What is the bandgap of tellurium dioxide (TeO2)? It is approximately 3.8 eV. Dicerium tritelluride (Ce2Te3) is a semiconductor with a bandgap of approximately 1.2 eV.